Reported measurements

Experiment gives N2O5 (solid) a melting point of 37 °C. Experiments find that S has a melting point of 119.2 °C. Experiments find that SiO2 (quartz) has a melting point of 1550 °C. Experiment gives AuCd (β, congruent maximum) a melting point of 627 °C. Experiment gives Cu3SbS3 (I-43m, cubic) a melting point of 550 °C. Experiment gives OsO4 (yellow massive form) a melting point of 41.5 °C. Experiment gives Sr(OH)2 a melting point of 535 °C. Experiments find that Li7Th6F31 (incongruent) has a melting point of 597 °C. Experiments find that Ag (in air with stirring, lowered by absorbed oxygen, not sharply defined) has a melting point of 954.9 °C. Experiments find that BeO has a melting point of 2520 °C. Experiment gives CeAl (incongruent) a melting point of 845 °C. Experiments find that Pb5SeO7 (congruent) has a melting point of 812 °C. Experiment gives NaOH a melting point of 328 °C. Experiment gives DyGa2 a melting point of 1330 °C. Experiment gives POF2Br a melting point of -85 °C. Experiment gives LaAu a melting point of 1360 °C.